Reported measurements

| composition | monoclinic angle β [°], experimental |
|---|---|
| SrGa2Si2O8 (feldspar) | 115 |
| Zn(H2PO4)2(H2O)2 | 95 |